| formula | melting point [°C], experimental |
|---|---|
| Cd(ClO3)2(H2O)2 (congruent melting of the hydrate) | 79 |
| Na2HPO4(H2O)12 (incongruent, to heptahydrate) | 36 |
| K2CuCl3 (incongruent) | 245 |
| BaSiO3 | 1640 |